Reported measurements

Measurements on PbNb2O6 (poled, eps33 at constant stress) yield a static permittivity of 225.
Measurements on SiO2 (amorphous, fused quartz, 300 K) yield a static permittivity of 3.8.
By experiment, one obtains for AgI (F-43m, sphalerite) a static permittivity of 10.
Measurements on Al2O3 (film, sputtered) yield a static permittivity of 8.5.
By experiment, one obtains for Ba3ZnTa2O9 (ceramic, complex perovskite, microwave frequency) a static permittivity of 28.
By experiment, one obtains for Pb(Mg0.24Nb0.48Ti0.28)O3 (pyroelectric material, listed for 75 C operation, along [111]) a static permittivity of 660.
Measurements on PbMg0.2167Nb0.4333Ti0.35O3 (ceramic, poled, approximate, morphotropic phase boundary, along poling direction) yield a static permittivity of 6000.
By experiment, one obtains for La2Ti2O7 (ceramic, monoclinic, sintered pellet) a static permittivity of 35.
Measurements on ZrO2 (film, 12.5 nm ALD film in W/ZrO2/In2O3 stack, annealed in O2) yield a static permittivity of 27.5.
By experiment, one obtains for SnTe (from infrared, 298 K) a static permittivity of 1770.
Measurements on Cs2CO3 (at 200 kHz, 291 K) yield a static permittivity of 6.53.
By experiment, one obtains for LiNbO3 (unclamped, congruent, doped 2 mol% ZrO2, along c, 298 K) a static permittivity of 29.